Reported measurements

- Ge (intrinsic, lattice mobility, drift, 300 K): electron mobility (lab-measured) 3900 cm²/(V s)
- InP (film, 1e+14 carriers per cm³, vapour-phase epitaxy, 77 K): electron mobility (lab-measured) 90000 cm²/(V s)